Values from experiment

- Ti3Al (P63/mmc, D0_19): Young's modulus (experimental) 145 GPa
- SiC (ceramic, density 3120 kg/m3): Young's modulus (experimental) 434 GPa
- Fe (annealed): Young's modulus (experimental) 207 GPa
- NbC (293 K): Young's modulus (experimental) 540 GPa
- W ((100) face, taken from earlier literature, 298 K): Young's modulus (experimental) 414.8 GPa
- SiO2 (P3221, α-quartz, isotropic average): Young's modulus (experimental) 95 GPa
- Mn (cubic): Young's modulus (experimental) 198 GPa
- Mg (polycrystal, extruded): Young's modulus (experimental) 44.8 GPa
- Zn (293 K): Young's modulus (experimental) 109 GPa
- Si3N4 (296 K): Young's modulus (experimental) 258 GPa
- Nd (low reliability): Young's modulus (experimental) 37.9 GPa
- Ti: Young's modulus (experimental) 100 GPa
- Al2O3 (ceramic, 99% alumina, density 3.7 g/cm3): Young's modulus (experimental) 380 GPa
- W (rounded value): Young's modulus (experimental) 400 GPa
- Co (β (HCP)): Young's modulus (experimental) 211 GPa
- Mo (bcc): Young's modulus (experimental) 329 GPa
- Si3N4 (ceramic, hot isostatic pressed): Young's modulus (experimental) 304 GPa
- Be (polycrystal, I-70 grade): Young's modulus (experimental) 304 GPa
- Pt (fcc, 293 K): Young's modulus (experimental) 170 GPa
- Zn (P63/mmc, hcp, in the basal plane): Young's modulus (experimental) 120 GPa
- LiH (polycrystal, 7Li isotope, Voigt average of single-crystal constants, 298 K): Young's modulus (experimental) 79.3 GPa
- Al2O3 (sapphire): Young's modulus (experimental) 379 GPa
- Nb (Im-3m, bcc, 298 K): Young's modulus (experimental) 105 GPa
- Au (polycrystal, annealed): Young's modulus (experimental) 74.5 GPa
- Al67Ti25Mn8 (Pm-3m, L1_2): Young's modulus (experimental) 174 GPa
- Al0.68Cr0.32N (film, fcc): Young's modulus (experimental) 300 GPa
- Si3N4 (ceramic, density 3.26 g/cc): Young's modulus (experimental) 304 GPa
- TaC: Young's modulus (experimental) 550 GPa
- Y2O3 (ceramic): Young's modulus (experimental) 171.91 GPa
- ZnSe (polycrystal, standard CVD): Young's modulus (experimental) 67 GPa
- Hf2SnC (polycrystal): Young's modulus (experimental) 237 GPa
- Be: Young's modulus (experimental) 315 GPa